Experimental results

RbI | experimental | cohesive energy 124.6 kcal/mol
Na (standard enthalpy of atomization at 298 K, 298 K) | experimental | cohesive energy 25.98 kcal/mol
Zn | experimental | cohesive energy 32.5 kcal/mol
Ni (enthalpy of atomisation at 298 K, 298 K) | experimental | cohesive energy 101.61 kcal/mol
Ba (at 298.15 K or the melting point, whichever is lower) | experimental | cohesive energy 42.8 kcal/mol
Si (diamond, sublimation enthalpy to monatomic gas, 298.15 K) | experimental | cohesive energy 107.7 kcal/mol
Li (Im-3m, bcc, heat of sublimation) | experimental | cohesive energy 38.6 kcal/mol
Mo (heat of sublimation, 298 K) | experimental | cohesive energy 160 kcal/mol
Ba (heat of atomization) | experimental | cohesive energy 41.7 kcal/mol
Bi (rhombohedral, atomization enthalpy at 298 K, 298 K) | experimental | cohesive energy 50 kcal/mol
Pt (enthalpy of atomisation at 298 K, 298.15 K) | experimental | cohesive energy 135.1 kcal/mol
Ne (Fm-3m, fcc, extrapolated to 0 K, 0 K) | experimental | cohesive energy 0.45 kcal/mol
Ho (heat of sublimation) | experimental | cohesive energy 70.2 kcal/mol
Ca (α, heat of sublimation at 25 C, 298 K) | experimental | cohesive energy 42.6 kcal/mol
Ce2S3 | experimental | cohesive energy 695.88 kcal/mol
Ge (heat of atomization at 300 K, 300 K) | experimental | cohesive energy 90 kcal/mol
Ag (heat of sublimation at 0 K, 0 K) | experimental | cohesive energy 68.8 kcal/mol
CaI2 | experimental | cohesive energy 224.7 kcal/mol
Bi (298 K) | experimental | cohesive energy 48 kcal/mol
La (heat of formation of gaseous atoms) | experimental | cohesive energy 104 kcal/mol
Fe (heat of atomization, 300 K) | experimental | cohesive energy 99.5 kcal/mol
Hf (sublimation enthalpy at 25 C, 298 K) | experimental | cohesive energy 146 kcal/mol
Nb (heat of atomization) | experimental | cohesive energy 172.5 kcal/mol
Ga (enthalpy of atomization at 300 K, 300 K) | experimental | cohesive energy 65 kcal/mol